Values from experiment

## Cu2S
Measured results
hole mobility: 30 cm²/(V s)

## In0.53Ga0.47As (F-43m, zincblende, undoped, 300 K)
Measured results
hole mobility: 400 cm²/(V s)

## InP (cubic, -43m, undoped, 300 K)
Measured results
hole mobility: 150 cm²/(V s)

## SrCu2O2 (film, 6.1e+17 carriers per cm³, K-doped, 298 K)
Measured results
hole mobility: 0.46 cm²/(V s)

## AlSb (F-43m, zincblende, 300 K)
Measured results
hole mobility: 330 cm²/(V s)

## GaSb (polycrystal, 2.7e+16 carriers per cm³, p-type, Te-compensated, 300 K)
Measured results
hole mobility: 129 cm²/(V s)

## C60 (fullerite, drift)
Measured results
hole mobility: 1.7 cm²/(V s)

## ZnSe (cubic, 298 K)
Measured results
hole mobility: 28 cm²/(V s)

## InAs (approximate, 298 K)
Measured results
hole mobility: 200 cm²/(V s)

## Mg3Sb2
Measured results
hole mobility: 100 cm²/(V s)

## IrSb3 (Im-3, 1e+19 carriers per cm³, skutterudite, p-type, 298 K)
Measured results
hole mobility: 460 cm²/(V s)

## InP (film, p-type epitaxial layer grown with Tm2O3 admixture in melt, Hall, 100 K)
Measured results
hole mobility: 1760 cm²/(V s)

## Al0.25Ga0.25In0.5P (1e+18 carriers per cm³, p-type, Zn-doped, 300 K)
Measured results
hole mobility: 20 cm²/(V s)

## Ga0.47In0.53As (weak doping limit, 300 K)
Measured results
hole mobility: 200 cm²/(V s)

## Cu2Se (approximate)
Measured results
hole mobility: 20 cm²/(V s)

## C (P63/mmc, graphite, along a, 300 K)
Measured results
hole mobility: 15000 cm²/(V s)